For PdSe2, E_g = 0.4 eV.

Pd2HfIn is metallic, so its band gap is 0 eV.